compound, source, static permittivity
"Bi6Zn2Ta4O21 (ceramic, β-BZT, sintered in N2, reduced density)", experimental, 64.5
"Pb(Zr0.3478Ti0.3922Ni0.052Zn0.0347Nb0.1733)O3 (ceramic, tetragonal perovskite, at 1 kHz, 130 nm grains, 99% dense, 298 K)", experimental, 1640
"MgNb2O6 (5 to 500 kHz, along c, 298 K)", experimental, 32.4
ZnSe (clamped), experimental, 9.1
"LiNbO3 (trigonal, constant strain (clamped), in the basal plane)", experimental, 44
InBr, experimental, 34.7
"ZrSiO4 (I41/amd, zircon, in the basal plane)", experimental, 11.25
"Ba0.4Na0.2NbO3 (orthorhombic mm2, constant strain, along b)", experimental, 227
"AlN (P63mc, wurtzite, clamped, along c)", experimental, 9.22
"Ba4Sm9.33Ti18O54 (ceramic, at 4.7 GHz)", experimental, 80
"PbNb2O6 (ceramic, commercial transducer ceramic, may be modified)", experimental, 300
"S (rhombic, at 1 kHz, along [010], 298 K)", experimental, 4